Laboratory data

- S (α-orthorhombic, metastable, to equilibrium liquid): melting point (experimental) 110 °C
- SiO2 (cristobalite, approximate): melting point (experimental) 1740 °C
- ZrBr4 (under pressure, sublimes at 1 atm): melting point (experimental) 450 °C
- SnBr4: melting point (experimental) 29 °C
- Lu (P63/mmc, hcp): melting point (experimental) 1650 °C
- Al2S3: melting point (experimental) 1100 °C
- Be (β bcc): melting point (experimental) 1290 °C
- Ba(ClO3)2: melting point (experimental) 414 °C
- Fe2O3: melting point (experimental) 1590 °C
- KH2PO4: melting point (experimental) 253 °C
- Fe1.2Te (beta, PbO type, incongruent, peritectic): melting point (experimental) 845 °C
- Na5Lu9F32 (congruent): melting point (experimental) 930 °C
- WO3: melting point (experimental) 1500 °C
- Mn: melting point (experimental) 1250 °C
- ZnS (Ag- or Cu-activated phosphor): melting point (experimental) 1850 °C
- SeO2 (in closed tube): melting point (experimental) 340 °C